Measured properties

formula	elastic constant C33 (measured) [GPa]
GaSe	36
Mg2SiO4 (forsterite, adiabatic, 298 K)	235